Values from experiment

Si3N4 (ceramic, structural ceramic) by measurement -> Young's modulus 294 GPa
Ta2AlC by measurement -> Young's modulus 292 GPa
SiC (293 K) by measurement -> Young's modulus 470 GPa
VC (fcc) by measurement -> Young's modulus 422 GPa
Al2O3 (R-3c, sapphire) by measurement -> Young's modulus 365 GPa
Cu (whisker, tensile along whisker axis) by measurement -> Young's modulus 124 GPa
Ti (commercially pure (TA2), 298 K) by measurement -> Young's modulus 111 GPa
ZnO (P63mc, wurtzite, Voigt average from measured single-crystal stiffnesses) by measurement -> Young's modulus 124 GPa
Cd (473 K) by measurement -> Young's modulus 39 GPa
Cr (whisker, along its length) by measurement -> Young's modulus 241 GPa
W (Im-3m, bcc) by measurement -> Young's modulus 411 GPa
Al (polycrystal, 99.5% pure, sand cast) by measurement -> Young's modulus 69 GPa
Al2O3 (FP fiber) by measurement -> Young's modulus 380 GPa
W (fibre) by measurement -> Young's modulus 400 GPa
Si3N4 (ceramic, pressureless sintered) by measurement -> Young's modulus 294 GPa
Cu (electrolytic, hard-drawn, 293 K) by measurement -> Young's modulus 117 GPa
MoS2 (film, sputtered ~105 nm film on SiO2, vertically aligned crystallites, 0-90 nm depth, 298 K) by measurement -> Young's modulus 136 GPa
Tl (P63/mmc, hcp) by measurement -> Young's modulus 7.8 GPa
Pd82Si18 (amorphous, 298 K) by measurement -> Young's modulus 78 GPa
BeO (ceramic, α, 99% BeO ceramic, density 2.90 g/cm3) by measurement -> Young's modulus 351 GPa
H2O (polycrystal, ice, 269 K) by measurement -> Young's modulus 9.8 GPa
Si3N4 (ceramic, commercial sintered ceramic (IRBAS)) by measurement -> Young's modulus 280 GPa
Ni (approximate typical value) by measurement -> Young's modulus 200 GPa
Pu (polycrystal, cast, average tensile value) by measurement -> Young's modulus 95 GPa